Experimental results

When BaCoF4 (along a) is measured, the spontaneous polarisation is 8 μC/cm².
Researchers measured Ca2B6O11(H2O)5 (colemanite, along b, 253 K) and found that its spontaneous polarisation is 0.45 μC/cm².
Researchers measured BaNiF4 (along a) and found that its spontaneous polarisation is 6.7 μC/cm².
Researchers measured Sn2P2S6 (phase II (monoclinic, ferroelectric), along [101], 293 K) and found that its spontaneous polarisation is 14 μC/cm².
Researchers measured Bi4Ti3O12 (film, single-crystal sputtered film on Pt (001)) and found that its spontaneous polarisation is 48 μC/cm².
Researchers measured Ba6Ti2Nb8O30 (P4bm) and found that its spontaneous polarisation is 22 μC/cm².
When LiTaO3 (R3c, lithium niobate type, maximum value) is measured, the spontaneous polarisation is 50 μC/cm².
Researchers measured BaTiO3 (tetragonal, approximate saturation value, along [001]) and found that its spontaneous polarisation is 26 μC/cm².
When Bi4Ti3O12 (along c, 298 K) is measured, the spontaneous polarisation is 3.5 μC/cm².
Researchers measured K4Fe(CN)6(H2O)3 (along [101], 233 K) and found that its spontaneous polarisation is 1.4 μC/cm².
When K3Li2Nb5O15 (tetragonal, along c, 298 K) is measured, the spontaneous polarisation is 25 μC/cm².
When K4Fe(CN)6(H2O)3 (193 K) is measured, the spontaneous polarisation is 1.4 μC/cm².